{"formula": "ZnMn2O4", "source": "experimental", "Curie-Weiss temperature [K]": -420}
{"formula": "TbP", "source": "experimental", "Curie-Weiss temperature [K]": 3}
{"formula": "Nd (α, fit over 145-300 K)", "source": "experimental", "Curie-Weiss temperature [K]": -16}
{"formula": "TmBa2Cu3O7 (oxygen deficiency delta unspecified; Curie-Weiss fit)", "source": "experimental", "Curie-Weiss temperature [K]": -37}
{"formula": "CeAl3", "source": "experimental", "Curie-Weiss temperature [K]": -46}
{"formula": "YbNi2Sn (Fm-3m, L2_1 (Heusler))", "source": "experimental", "Curie-Weiss temperature [K]": -38}
{"formula": "EuTe (Fm-3m, rock salt)", "source": "experimental", "Curie-Weiss temperature [K]": -5}
{"formula": "MnCl2 (perpendicular component)", "source": "experimental", "Curie-Weiss temperature [K]": -3.3}
{"formula": "Mn3(Cr(CN)6)2(H2O)15 (polycrystal)", "source": "experimental", "Curie-Weiss temperature [K]": -39.5}
{"formula": "MnSn2 (I4/mcm, CuAl2 (C16) type)", "source": "experimental", "Curie-Weiss temperature [K]": 190}
{"formula": "GdCu2Ge2", "source": "experimental", "Curie-Weiss temperature [K]": -24}
{"formula": "ErAl", "source": "experimental", "Curie-Weiss temperature [K]": 23}
{"formula": "CeZn5 (P6/mmm, CaCu5 type)", "source": "experimental", "Curie-Weiss temperature [K]": -38}
{"formula": "Na2CoFeF7 (weberite type)", "source": "experimental", "Curie-Weiss temperature [K]": -100}
{"formula": "Er2O2Bi (I4/mmm, ThCr2Si2 type)", "source": "experimental", "Curie-Weiss temperature [K]": -19.4}
{"formula": "MgCr2O4 (Fd-3m)", "source": "experimental", "Curie-Weiss temperature [K]": -350}
{"formula": "DyRhIn5 (P4/mmm, HoCoGa5 type, Curie-Weiss fit above 150 K, 0.1 T, along [110])", "source": "experimental", "Curie-Weiss temperature [K]": -47.1}
{"formula": "Tl2MnF5(H2O)", "source": "experimental", "Curie-Weiss temperature [K]": -470}
{"formula": "CeAs (Fm-3m, NaCl type)", "source": "experimental", "Curie-Weiss temperature [K]": -8}
{"formula": "SmS", "source": "experimental", "Curie-Weiss temperature [K]": -195}
{"formula": "YMn2Ge2", "source": "experimental", "Curie-Weiss temperature [K]": 385}
{"formula": "CePt5 (P6/mmm, CaCu5 type)", "source": "experimental", "Curie-Weiss temperature [K]": -1}
{"formula": "Tb2O2SO4 (powder)", "source": "experimental", "Curie-Weiss temperature [K]": -5.6}
{"formula": "USb2 (P4/nmm)", "source": "experimental", "Curie-Weiss temperature [K]": 72}
{"formula": "EuHg2 (P6/mmm, AlB2 type)", "source": "experimental", "Curie-Weiss temperature [K]": 29}
{"formula": "ReCl4 (fit over 220-300 K)", "source": "experimental", "Curie-Weiss temperature [K]": -108}
{"formula": "PrCrO3 (Pnma)", "source": "experimental", "Curie-Weiss temperature [K]": -133}
{"formula": "NaFe3(SO4)2(OH)6 (R-3m, jarosite)", "source": "experimental", "Curie-Weiss temperature [K]": -667}
{"formula": "CeC2 (I4/mmm, CaC2 type)", "source": "experimental", "Curie-Weiss temperature [K]": 12}
{"formula": "SrCr9Ga3O19 (approximate value)", "source": "experimental", "Curie-Weiss temperature [K]": -500}
{"formula": "BaCo2(AsO4)2 (R-3, Curie-Weiss fit above 150 K, along c)", "source": "experimental", "Curie-Weiss temperature [K]": -90}
{"formula": "DyP", "source": "experimental", "Curie-Weiss temperature [K]": 8}